Values from experiment

compound	formation enthalpy (measured) [kJ/mol]
Ca3SiO5 (298 K)	-2929.2
Ti5Si3 (298 K)	-579.8
BaC2 (tetragonal)	-82
CdCO3 (otavite, 298 K)	-750.6
ZnS (P63mc, wurtzite)	-189.54
ZrCl3 (ZrI3 type)	-710
Ni5As2 (298.15 K)	-251.1
RbN3	-0.39
NO2ClO4 (solid)	37
HgS (red form, 298 K)	-58.16
Be2C (298 K)	-117.2
MnWO4 (298 K)	-1305.4